Take the band gap of SrZnSnS4 to be around 2.83 eV.

The band gap of zinc thioaluminate is about 3.42 eV.

It takes 1.2 eV to lift an electron across the band gap of ZnGaTe2.

The band gap in Zn3Pb3TeV2O14 amounts to around 3.68 eV.